- Al0.52In0.48P (indirect, approximate, lattice matched to GaAs): band gap (lab-measured) 2.3 eV
- RbI (Fm-3m, rocksalt, direct, Γ15(3/2)-Γ1 interband threshold, optical absorption, 80 K): band gap (lab-measured) 6.0 eV
- CuInSe2 (I-42d, film, chalcopyrite, solar cell absorber): band gap (lab-measured) 1.04 eV
- GaP (F-43m, zincblende, linear extrapolation to 0 K): band gap (lab-measured) 2.4 eV